Laboratory data

composition, source, standard entropy [J/(mol K)]
NaCl (298 K), experimental, 72.17